LiCoO2 (ceramic, layered, approximate, common value for all Li contents studied, up to 500 C, for Li) | lab-measured | activation energy of diffusion 0.8 eV
Ca5(PO4)3F (apatite, for Sr, 973 to 1323 K) | lab-measured | activation energy of diffusion 2.8186 eV
ZnO (substitutional (aligned) In, ion implanted, for In, along c, 1123 to 1323 K) | lab-measured | activation energy of diffusion 1.42 eV
La0.9MnO3 (perovskite, tracer diffusion, La-deficient, for O) | lab-measured | activation energy of diffusion 3.05 eV
Si (low-concentration P, intrinsic thermal diffusion, for P) | lab-measured | activation energy of diffusion 3.66 eV
Fe (fcc, for C) | lab-measured | activation energy of diffusion 1.4744 eV
Si (low doping concentration, for B) | lab-measured | activation energy of diffusion 3.46 eV
Nb (α phase (H in solid solution), for H, 293 to 573 K) | lab-measured | activation energy of diffusion 0.106 eV
Si (singly negative vacancy component, intrinsic conditions, for As) | lab-measured | activation energy of diffusion 4.05 eV
CePO4 (monazite, activation energy divided by gas constant, for Pb) | lab-measured | activation energy of diffusion 6.1355 eV
Fe (γ, for P, 1553 to 1623 K) | lab-measured | activation energy of diffusion 3.0355 eV
Si (for Si) | lab-measured | activation energy of diffusion 4.76 eV
NiCr2O4 (Fd-3m, spinel, 51Cr tracer, for Cr) | lab-measured | activation energy of diffusion 3.15 eV
PbSe (1e+18 carriers per cm³, for Sn) | lab-measured | activation energy of diffusion 0.81 eV
Ta (α, for D, 203 to 393 K) | lab-measured | activation energy of diffusion 0.176 eV
Mg (hexagonal, for Mg, in the basal plane) | lab-measured | activation energy of diffusion 1.4093 eV
Si (for Sb) | lab-measured | activation energy of diffusion 3.9461 eV
Si (interstitial diffusion, intrinsic Si, for Mn, 1173 to 1473 K) | lab-measured | activation energy of diffusion 0.63 eV
Cd (for Cd, along c) | lab-measured | activation energy of diffusion 0.78923 eV
Al (fcc, for Al) | lab-measured | activation energy of diffusion 1.39 eV
BaTiO3 (chemical diffusion, undoped, oxygen pressure 0.1-0.2 atm, for O, 973 to 1473 K) | lab-measured | activation energy of diffusion 2.7 eV
Cu2O (in 0.1 torr oxygen, for Cu) | lab-measured | activation energy of diffusion 1.6 eV
TiAl (self-diffusion, for Ti) | lab-measured | activation energy of diffusion 2.59 eV
Cu (for Cu) | lab-measured | activation energy of diffusion 2.09 eV